Values from experiment

formula	bond length (measured) [Å]
VOSO4 (Pnma, short axial V=O bond, for V-O)	1.594
K2GeF6 (P-3m1, powder, hexagonal, Mn4+-doped, prepared at 52 C, for Ge-F)	1.81
(XeF2)(XeF4) (P21/c, in the XeF2 molecule, for Xe-F)	2.01
Rh17Ge22 (tI156 chimney-ladder, shortest of several distances, for Rh-Ge)	2.37